Experimental results

compound & method & formation enthalpy [kJ/mol] \\
\hline
VO2 (A (low-temperature), 298 K) & experiment & -718 \\
Li2UO4 (298.15 K) & experiment & -1970 \\
HgCl2 (298 K) & experiment & -224 \\
ZnO (zincite, 298 K) & experiment & -350 \\
WC (298 K) & experiment & -38 \\
KHF2 (α, 298.15 K) & experiment & -931 \\
Rh2S3 (orthorhombic, 298 K) & experiment & -243 \\
Re2O3 (precipitated, 298 K) & experiment & -500 \\
Mo2C (β, L'3, 298 K) & experiment & -49 \\
BaCO3 (298 K) & experiment & -1220 \\
Fe3O4 (298 K) & experiment & -1120 \\
Al2SiO5 (Pnnm, andalusite, assessed for consistency with phase equilibria, 298 K) & experiment & -2590 \\
(NH4)4CdCl6 (R-3m, 298 K) & experiment & -1660 \\
Ni2Si (298 K) & experiment & -132 \\
W5Si3 (tetragonal, 298 K) & experiment & -195 \\
CdTeO3 (amorphous) & experiment & -618 \\
Au2P3 (298 K) & experiment & -90 \\
Mg3(PO4)2 (298 K) & experiment & -3750 \\
K2GeF6 (298 K) & experiment & -2600 \\
SiC & experiment & -73 \\
K4P2O7 & experiment & -3200 \\
Co3O4 (298 K) & experiment & -900 \\
SiO2 (low tridymite, 298 K) & experiment & -908 \\
FeO & experiment & -267 \\